Laboratory data

Q: What volume thermal expansion coefficient has been measured for KMnO4 (195 to 291 K)?
A: 220 10⁻⁶/K.

Q: What volume thermal expansion coefficient has been measured for KOH (303 to 463 K)?
A: 188 10⁻⁶/K.

Q: What volume thermal expansion coefficient has been measured for LiF (mean over a range from 273 K)?
A: 92 10⁻⁶/K.

Q: What volume thermal expansion coefficient has been measured for Sr(NO3)2 (303 to 348 K)?
A: 97 10⁻⁶/K.

Task: give the experimental result for MgSiO3 (enstatite).
Answer: volume thermal expansion coefficient 29 10⁻⁶/K

Q: What volume thermal expansion coefficient has been measured for Ag (273 to 611 K)?
A: 61.6 10⁻⁶/K.

Q: What volume thermal expansion coefficient has been measured for Ca3Fe2(SiO4)3 (garnet, 293 K)?
A: 21 10⁻⁶/K.

Q: What volume thermal expansion coefficient has been measured for LaCl3 (323 to 423 K)?
A: 48 10⁻⁶/K.

Task: give the experimental result for H2O (ice).
Answer: volume thermal expansion coefficient 160 10⁻⁶/K

Q: What volume thermal expansion coefficient has been measured for NaAlSi3O8 (plagioclase)?
A: 34.4 10⁻⁶/K.

Q: What volume thermal expansion coefficient has been measured for ZrSiO4 (zircon, 293 K)?
A: 9.3 10⁻⁶/K.

Q: What volume thermal expansion coefficient has been measured for CaF2?
A: 61 10⁻⁶/K.

Task: give the experimental result for SO3 (γ (S3O9), 83 to 195 K).
Answer: volume thermal expansion coefficient 280 10⁻⁶/K

Q: What volume thermal expansion coefficient has been measured for NaCl (175 K)?
A: 103 10⁻⁶/K.

Task: give the experimental result for TiO2 (P42/mnm, rutile, 298 K).
Answer: volume thermal expansion coefficient 23.7 10⁻⁶/K

Task: give the experimental result for Y2W3O12 (orthorhombic, 473 to 1073 K).
Answer: volume thermal expansion coefficient -22.02 10⁻⁶/K

Task: give the experimental result for ZnF2 (P42/mnm, rutile, 723 K).
Answer: volume thermal expansion coefficient 41.6 10⁻⁶/K

Task: give the experimental result for RbCl.
Answer: volume thermal expansion coefficient 108 10⁻⁶/K

Task: give the experimental result for CaF2.
Answer: volume thermal expansion coefficient 56 10⁻⁶/K

Task: give the experimental result for Mn3Al2Si3O12 (Ia-3d, garnet, 300 K).
Answer: volume thermal expansion coefficient 17.2 10⁻⁶/K

Task: give the experimental result for MgO (periclase, 298 K).
Answer: volume thermal expansion coefficient 31.5 10⁻⁶/K

Q: What volume thermal expansion coefficient has been measured for Li (298 K)?
A: 158 10⁻⁶/K.

Task: give the experimental result for Sm0.9Ca0.1Ba2Cu3O6.8 (powder, 182 to 293 K).
Answer: volume thermal expansion coefficient 43.5 10⁻⁶/K

Task: give the experimental result for Al2SiO5 (Pnnm, andalusite, constant up to 1000 °C).
Answer: volume thermal expansion coefficient 25.5 10⁻⁶/K

Task: give the experimental result for MgO (Fm-3m, rocksalt, from cation octahedron volume).
Answer: volume thermal expansion coefficient 39 10⁻⁶/K

Task: give the experimental result for Mg2SiO4 (beta-phase, 1000 K).
Answer: volume thermal expansion coefficient 33 10⁻⁶/K

Q: What volume thermal expansion coefficient has been measured for Zr (α, 873 K)?
A: 28.46 10⁻⁶/K.

Task: give the experimental result for EuBa2Cu3O6.77 (powder, 182 to 293 K).
Answer: volume thermal expansion coefficient 43.6 10⁻⁶/K

Q: What volume thermal expansion coefficient has been measured for Al (298 K)?
A: 69.3 10⁻⁶/K.

Q: What volume thermal expansion coefficient has been measured for Na?
A: 210 10⁻⁶/K.

Q: What volume thermal expansion coefficient has been measured for SiI4 (78 to 194 K)?
A: 300 10⁻⁶/K.

Q: What volume thermal expansion coefficient has been measured for Fe (298 K)?
A: 35.6 10⁻⁶/K.